Laboratory data

formula, source, unit cell
Mg2Al4Si5O18 (cordierite), measured, "a = 17.13 Å, b = 9.8 Å, c = 9.35 Å"